Experimental results

## BiFeO3 (rhombohedrally distorted perovskite)
Experimental results
ferroelectric Curie temperature: 1110 K